{"formula": "KAlSi2O6 (at 589 nm, leucite, tetragonal, middle principal value)", "source": "measured", "refractive index": 1.509}
{"formula": "(CaO)3(Fe2O3)(CaCO3)(H2O)12 (at 589 nm, in the basal plane)", "source": "measured", "refractive index": 1.592}
{"formula": "CaMgSi2O6 (at 589 nm, diopside, middle principal value)", "source": "measured", "refractive index": 1.685}
{"formula": "MgPt(CN)4(H2O)7 (at 589 nm, tetragonal, along c)", "source": "measured", "refractive index": 1.91}